## InSb (F-43m, at 7000 nm, zincblende)
Measured results
refractive index: 4.2

## CdTe (at 2000 nm, Irtran-6)
Measured results
refractive index: 2.67

## CdTe (F-43m, at 1000 nm, zincblende)
Measured results
refractive index: 2.84

## TiO2
Measured results
refractive index: 2.584